Fe94Si6 (approximate value, electrical steel sheet) by measurement -> resistivity 50 μΩ cm
Au (electrical conductivity, 298 K) by measurement -> resistivity 2.38 μΩ cm
In0.9989Bi0.0011 (dilute solid solution of Bi in In, 290 K) by measurement -> resistivity 9.14 μΩ cm
Bi (zero magnetic field, along c) by measurement -> resistivity 137 μΩ cm
Be (polycrystal, total resistivity, 99.9+% pure, 1500 K) by measurement -> resistivity 49.9 μΩ cm
Ni (ideally pure element, intrinsic part, 80 K) by measurement -> resistivity 0.55 μΩ cm
Rh (195 K) by measurement -> resistivity 3.09 μΩ cm
Mg (hcp, 293 K) by measurement -> resistivity 4.5 μΩ cm
In (I4/mmm, A6 (tetragonal), 273 K) by measurement -> resistivity 8.19 μΩ cm
As (293 K) by measurement -> resistivity 29 μΩ cm
Mo (2773 K) by measurement -> resistivity 77 μΩ cm
Pt0.442Rh0.558 (40 wt% Rh, 1473 K) by measurement -> resistivity 45 μΩ cm